What is the energy gap of Pb3Th? It has none, as it is a metal.

The energy gap of ThRh3 is 0 eV, as it is metallic.